[experimental] Pb5(GeO4)(VO4)2 (hexagonal, 293 K): elastic constant C33 = 84 GPa
[experimental] CaSO4 (orthorhombic, 298 K): elastic constant C33 = 111.8 GPa
[experimental] (NH4)2SO4 (293 K): elastic constant C33 = 35.34 GPa
[experimental] TiB2: elastic constant C33 = 440 GPa
[experimental] BN (P63/mmc, hexagonal): elastic constant C33 = 35.6 GPa
[experimental] In (extrapolated to 0 K, normal state, 0 K): elastic constant C33 = 51.6 GPa
[experimental] CaSO4(H2O)2: elastic constant C33 = 72.6 GPa
[experimental] GaN (P63mc, wurtzite, 300 K): elastic constant C33 = 387 GPa
[experimental] Ca5(PO4)3F (P63/m, fluorapatite): elastic constant C33 = 180.5 GPa
[experimental] KNbO3 (orthorhombic, constant electric field, 298 K): elastic constant C33 = 245 GPa
[experimental] PbMg0.2233Nb0.4467Ti0.33O3 (poled, small signal, laboratory grade): elastic constant C33 = 103.8 GPa
[experimental] H2O (ice I, value at 0 C of polynomial fit to measured data, 273 K): elastic constant C33 = 14.075 GPa
[experimental] AgGaS2: elastic constant C33 = 75.8 GPa
[experimental] B6P (R-3m): elastic constant C33 = 360 GPa
[experimental] Cs2SO4 (orthorhombic, 293 K): elastic constant C33 = 37.85 GPa
[experimental] Al2O3 (sapphire): elastic constant C33 = 498 GPa